Measured properties

Si (interstitial Ag, dislocation-free Si, for Ag) by measurement -> diffusion prefactor D0 0.6 cm²/s
Si (interstitial impurity, for O) by measurement -> diffusion prefactor D0 0.17 cm²/s
Ni (fcc, for Ni) by measurement -> diffusion prefactor D0 1.3 cm²/s
Al2O3 (polycrystal, above 1450 C, for O) by measurement -> diffusion prefactor D0 0.2 cm²/s
Cu0.88Al0.12 (for Al) by measurement -> diffusion prefactor D0 6.76 cm²/s
Si (intrinsic diffusion conditions, for Al) by measurement -> diffusion prefactor D0 8 cm²/s
Mg (P63/mmc, hcp, for Mg, along c) by measurement -> diffusion prefactor D0 1 cm²/s
TaC0.98 (for C, 2473 to 3073 K) by measurement -> diffusion prefactor D0 3.9 cm²/s
Mg (for Cd, along c, 733 to 898 K) by measurement -> diffusion prefactor D0 1.3 cm²/s
Ni (fcc, second term of two-exponential fit, for Ni) by measurement -> diffusion prefactor D0 370 cm²/s
SiO2 (amorphous, for He, 573 to 1273 K) by measurement -> diffusion prefactor D0 0.00074 cm²/s
U (polycrystal, γ, for Fe, 1060 to 1263 K) by measurement -> diffusion prefactor D0 0.000269 cm²/s
GaAs (for S, 1023 to 1173 K) by measurement -> diffusion prefactor D0 11 cm²/s
CoO (for Co, 1240 to 1810 K) by measurement -> diffusion prefactor D0 0.005 cm²/s
Si (interstitial Au, for Au, 973 to 1573 K) by measurement -> diffusion prefactor D0 0.00024 cm²/s
Na (Im-3m, bcc, for Na) by measurement -> diffusion prefactor D0 0.004 cm²/s
Fe0.735Ni0.25Mo0.015 (for Fe, 1273 to 1473 K) by measurement -> diffusion prefactor D0 43.3 cm²/s
NaCl (heavily doped with ZnCl2, for Zn, 823 to 1053 K) by measurement -> diffusion prefactor D0 0.00015 cm²/s
InSb (for Te, 630 to 770 K) by measurement -> diffusion prefactor D0 6.6e-05 cm²/s
Ni0.74Fe0.26 (for Fe, 1223 to 1523 K) by measurement -> diffusion prefactor D0 0.04 cm²/s
Ni0.983W0.017 (polycrystal, for Ni, 1369 to 1668 K) by measurement -> diffusion prefactor D0 30 cm²/s
Ti (α, for O, 673 to 1123 K) by measurement -> diffusion prefactor D0 0.8 cm²/s
Fe (Im-3m, α, δ, for N, 1023 to 1743 K) by measurement -> diffusion prefactor D0 0.0078 cm²/s
SiO2 (amorphous, film, doped poly source, B below 1e19 cm-3, for B) by measurement -> diffusion prefactor D0 0.31 cm²/s